Table 8. Band gap of some solids
Material	E_g (eV)
Na6Pb3(PS4)4	2.7
iridium diphosphide	1.1